Reported measurements

compound	Schottky barrier for electrons (lab-measured) [eV]
Si (reacted at 850 C, with NiSi2)	0.7
SiO2 (amorphous, film, with Al)	3.15
GaN (with Ir)	0.69
Si ((100) face, n-type, (100) silicide, 7-fold coordinated interface, with NiSi2)	0.65
Al2O3 (film, lower-barrier interface of thin Al-Al2O3-Al sandwich, corrected for Schottky lowering, with Al)	1.49
GaAs (after heat treatment at 500 C, ideality factor 1.04, with Al, 298 K)	0.79
GaAs (n-type, electrodeposited contact on anodically etched surface, with Pb)	0.74
CdTe (n-type, 10-20 ohm cm, non-annealed substrate, with Au, 300 K)	0.7
Al2O3 (film, oxide deposited at 850 C, with Al)	3.05
SiC (P63mc, 6H, n-type, with Co)	0.79
GaAs ((100) face, n-type, clean surface, with Mg)	0.62
GaN ((000-1) face, chemically cleaned, air-exposed surface, with Pt)	0.9
SiC (P63mc, 6H, n-type, C-face, with Mg)	0.33
AlAs (n-type, with Au)	1.45
Ge (with Cu, 300 K)	0.52
SiC (P63mc, (000-1) face, 6H, n-type, C-terminated, Cu deposited at room temperature, with Cu)	1.5
AgCl (with Ag)	1.1
SiO2 (amorphous, film, with Pd)	4.2
GaAs (reactively sputtered WNx contact, with WN)	0.84
Si ((100) face, n-type, with MoSi2)	0.63
PbO (film, passive film grown on the metal, in electrolyte, with Pb)	1
GaN (1.3e+17 carriers per cm³, neutron-irradiated 60 h (DTN area), high 14C content, leaky non-ideal diode, at 1 MHz, with Pt)	0.363
GaAs (n-type, unannealed, approximate, with Ti)	0.82
ZnO ((000-1) face, high defect density, remote oxygen plasma cleaned, ideality factor 1.58, with Ir)	0.69